compound	heat capacity (experimental) [J/(mol K)]
Ni (electroformed)	26.4
CaSiO3 (wollastonite, mean over 19-51 C, natural mineral, 292 to 324 K)	86.5
La (298 K)	27.86
Na2CrO4(H2O)10	448
Cd (99.9% Cd, 298.16 K)	26.04
ScPO4 (298 K)	93.05
NpO2 (298 K)	66.1
MoSi2 (298 K)	63.6
NaOH (298 K)	59.66
TiCl3 (298.15 K)	97.1
TlCl	52.72
ZnTe (F-43m, zincblende, 298 K)	49.7
Sb (298 K)	25.43
K2SO4 (293 K)	132
Pt (288 to 373 K)	26.3
Ho (hexagonal)	26.4